{"formula": "SnSO4 (experimental, not X-ray)", "source": "lab-measured", "density [g/cm³]": 4.15}
{"formula": "Rb2TiF6", "source": "lab-measured", "density [g/cm³]": 3.6}
{"formula": "Cr (298 K)", "source": "lab-measured", "density [g/cm³]": 7.15}
{"formula": "Ba(Cd0.33Nb0.67)O3 (perovskite-type)", "source": "lab-measured", "density [g/cm³]": 6.526}
{"formula": "WS2 (P63/mmc, molybdenite, 299 K)", "source": "lab-measured", "density [g/cm³]": 7.7325}
{"formula": "Ir", "source": "lab-measured", "density [g/cm³]": 22.5}
{"formula": "Mg2(CO3)(HBO3)(H2O)5 (canavesite)", "source": "lab-measured", "density [g/cm³]": 1.79}
{"formula": "Pb (99.9% chemical lead, 293 K)", "source": "lab-measured", "density [g/cm³]": 11.34}